Experimental results

## K3Ni(CN)3S(H2O) (at 589 nm, greatest principal value)
Experimental results
refractive index: 1.603

## ZnS (P63mc, at 750 nm, wurtzite, along c)
Experimental results
refractive index: 2.327

## Zr(SO4)2(H2O)4 (at 589 nm, zircosulfate, orthorhombic)
Experimental results
refractive index: 1.646

## Mg3Al2Si3O12 (at 589 nm, pyrope, synthetic end member)
Experimental results
refractive index: 1.714

## Sr0.75Ba0.25Nb2O6 (at 633 nm, tetragonal (4mm), in the basal plane)
Experimental results
refractive index: 2.312

## Au (film, at 10000 nm, evaporated, annealed at 400 C, 293 K)
Experimental results
refractive index: 11.5

## TiO2 (film, at 550 nm, substrate at 473 K)
Experimental results
refractive index: 2.3

## AgCl (wavelength not stated; infrared window material)
Experimental results
refractive index: 2

## InP (at 399 nm, 300 K)
Experimental results
refractive index: 4.1

## CdTe (at 2500 nm, 300 K)
Experimental results
refractive index: 2.7

## LiF (AgCl-activated)
Experimental results
refractive index: 1.39

## Ta2O5 (film, typical value across the near-infrared)
Experimental results
refractive index: 2.09

## Fe3(SO4)2(OH)5(H2O)2 (R3m, at 589 nm, carphosiderite (cyprusite), natural mineral, slight Al substitution for Fe, along c)
Experimental results
refractive index: 1.72

## Ca4B6O8Cl(OH)9 (at 589 nm, solongoite, monoclinic, treated as uniaxial, in the basal plane)
Experimental results
refractive index: 1.51

## FeCr2O4 (Fd-3m, at 589 nm, spinel)
Experimental results
refractive index: 2.12

## CuO (at 589 nm)
Experimental results
refractive index: 2.84

## CdTe (at 826.6 nm)
Experimental results
refractive index: 2.98

## NH4B5O8(H2O)4 (at 589 nm, orthorhombic, greatest principal value)
Experimental results
refractive index: 1.49

## C (diamond, visible light)
Experimental results
refractive index: 2.42

## K2SiO3 (at 589 nm, least principal value, 298 K)
Experimental results
refractive index: 1.52

## CuUO4(H2O)2 (at 589 nm, vandenbrandeite, middle principal value)
Experimental results
refractive index: 1.78

## Rb2Co(SO4)2(H2O)6 (monoclinic, middle principal value)
Experimental results
refractive index: 1.491

## (NH4)2Mg(SO4)2(H2O)6 (at 486 nm, greatest principal value)
Experimental results
refractive index: 1.4837

## HgS (at 671 nm, artificial vermilion, in the basal plane)
Experimental results
refractive index: 2.81

## Fe2(TeO3)2SO4(H2O)3 (at 589 nm, poughite, least principal value)
Experimental results
refractive index: 1.72

## Na2Sn(OH)6 (at 589 nm, middle principal value)
Experimental results
refractive index: 1.568

## Mn7(AsO4)2(OH)8 (at 589 nm, allactite, least principal value)
Experimental results
refractive index: 1.761

## Cs2Pu(NO3)6 (at 589 nm, least principal value)
Experimental results
refractive index: 1.62

## Ba2Ce(CO3)3F (at 589 nm, zhonghuacerite, in the basal plane)
Experimental results
refractive index: 1.745

## Ca3Al2O6(CaSO4)3(H2O)32.6 (at 589 nm, in the basal plane)
Experimental results
refractive index: 1.465

## BaB2O4 (R3c, at 404.16 nm, β, along c)
Experimental results
refractive index: 1.568

## NH4Al(SO4)2(H2O)12 (at 718 nm, alum, 288 to 294 K)
Experimental results
refractive index: 1.4551